Measured properties

formula & method & bond length [Å] \\
\hline
Bi2Mo3O12 (α, shortest Mo-O at Mo3 site, for Mo-O) & experiment & 1.68 \\
PtO2 (P42/mnm, rutile, metal-metal distance along c axis, undistorted rutile, for Pt-Pt, along c) & experiment & 3.14 \\
KCu4S3 (P4/mmm, for K-S) & experiment & 3.34 \\
KMnCl3(H2O)2 (P-1, triclinic, Cl1 site, shorter of two, for Mn-Cl) & experiment & 2.57 \\